Experimental results

## Sr (Fm-3m, fcc, 99.9% pure, sublimed)
Lab-measured results
unit cell: a = 6.075 Å

## YbFe4Sb12 (Im-3, filled skutterudite)
Lab-measured results
unit cell: a = 9.157 Å